formula, source, diffusion prefactor D0 [cm²/s]
"Ti (for Fe, 973 to 1123 K)", experimental, 0.00012
GaAs (for Mg), experimental, 0.026
Ni (for D), experimental, 0.004
"K (for K, 221 to 334 K)", experimental, 0.16
"Si (from two points read off an Arrhenius plot, for Ge, 1250 to 1667 K)", experimental, 200000
"Co (for Co, 1323 to 1523 K)", experimental, 0.367
"Ag (Fm-3m, fcc, for Ag)", experimental, 0.4
"Ti (alpha, for Cu, 1030 to 1100 K)", experimental, 0.38
"Li (normal isotopic composition, for Au, 318 to 423 K)", experimental, 0.21
"Si (interstitial, for Ni, 1073 to 1573 K)", experimental, 0.002
"Cu (for Sb, 1049 to 1349 K)", experimental, 0.48
Co (for Fe), experimental, 0.11